Measured properties

## TiO2 (O 1s, rounded value, for O)
Lab-measured results
core-level binding energy: 530 eV

## Ce2O3 (1s, referenced to C 1s at 285.0 eV, for O)
Lab-measured results
core-level binding energy: 529.4 eV

## Pr2O3 (1s, lattice oxide component, for O)
Lab-measured results
core-level binding energy: 528.7 eV

## TeO2 (film, 3d3/2, surface oxide on Cr-doped ZnTe film, for Te, 298 K)
Lab-measured results
core-level binding energy: 586.5 eV

## Fe2O3 (R-3c, hematite, O 1s, lattice oxygen (Fe-O) component, for O)
Lab-measured results
core-level binding energy: 530 eV

## SiC (film, 3C, Si 2p, SiC layer on Si(111) under graphitic carbon, for Si)
Lab-measured results
core-level binding energy: 101 eV

## YBa2Cu3O7 (Cu 2p3/2 main peak, for Cu, 298 K)
Lab-measured results
core-level binding energy: 933.6 eV

## SnCl2 (3d5/2, for Sn, 173 K)
Lab-measured results
core-level binding energy: 488.2 eV

## Lu (3s, for Lu)
Lab-measured results
core-level binding energy: 2491 eV

## Cd (3s1/2, for Cd)
Lab-measured results
core-level binding energy: 770 eV

## As (L3 (2p3/2), for As)
Lab-measured results
core-level binding energy: 1323 eV

## MoS2 (film, Mo 3d5/2, Mo4+ component in Ce-Ti-doped sputtered coating, C 1s at 284.8 eV, for Mo)
Lab-measured results
core-level binding energy: 229 eV